Laboratory data

Q: What diffusion prefactor D0 has been measured for InAs (for Cd)?
A: 0.00074 cm²/s.

Q: What diffusion prefactor D0 has been measured for Au (self-diffusion, for Au, 1073 to 1293 K)?
A: 0.16 cm²/s.

Q: What diffusion prefactor D0 has been measured for TiC0.67 (below anomalous change at 2080 C, for C, 2018 to 2353 K)?
A: 0.000285 cm²/s.

Task: give the experimental result for SiO2 (amorphous, fused quartz, isotope 20Ne, for Ne, 713 to 1258 K).
Answer: diffusion prefactor D0 0.000221 cm²/s

Task: give the experimental result for Zn (for In, in the basal plane, 544 to 686 K).
Answer: diffusion prefactor D0 0.14 cm²/s

Task: give the experimental result for Pb0.497Tl0.503 (polycrystal, for Tl, 479 to 596 K).
Answer: diffusion prefactor D0 0.091 cm²/s

Task: give the experimental result for Mo (for Ta, 2098 to 2449 K).
Answer: diffusion prefactor D0 0.19 cm²/s

Task: give the experimental result for NaCl (high temperature, intrinsic region, for Na).
Answer: diffusion prefactor D0 3.1 cm²/s

Q: What diffusion prefactor D0 has been measured for Ni (for H)?
A: 0.0064 cm²/s.

Q: What diffusion prefactor D0 has been measured for Na2Si4O9 (amorphous, glass, self-diffusion, for Na, 573 to 773 K)?
A: 0.00129 cm²/s.

Q: What diffusion prefactor D0 has been measured for Fe0.921O (polycrystal, for Fe, 973 to 1273 K)?
A: 0.014 cm²/s.

Task: give the experimental result for Si (for He, 1373 to 1473 K).
Answer: diffusion prefactor D0 0.11 cm²/s